Measured properties

composition & method & monoclinic angle β [°] \\
\hline
KFe(SO4)2(H2O)4 (goldichite) & experiment & 101.7 \\